{"formula": "MgLa6Ge2S14 (hexagonal)", "source": "experimental", "unit cell": "a = 10.35 Å"}
{"formula": "Sr2FeReO6 (I4/m, rock-salt-ordered double perovskite)", "source": "experimental", "unit cell": "a = 5.561 Å, c = 7.901 Å"}
{"formula": "LiNbO3 (hexagonal)", "source": "experimental", "unit cell": "a = 5.147 Å, c = 13.862 Å"}
{"formula": "H (P63/mmc, hcp)", "source": "experimental", "unit cell": "a = 3.78 Å"}
{"formula": "Y3NbO7 (cubic)", "source": "experimental", "unit cell": "a = 5.25 Å"}
{"formula": "SiO2 (hexagonal, 300 K)", "source": "experimental", "unit cell": "a = 4.913 Å, c = 5.405 Å"}
{"formula": "Nd1.855Ce0.145CuO3.96 (ceramic, annealed 20 h in argon)", "source": "experimental", "unit cell": "a = 3.946 Å, c = 12.082 Å"}
{"formula": "Ag3O (P-31m)", "source": "experimental", "unit cell": "a = 5.318 Å, c = 4.951 Å"}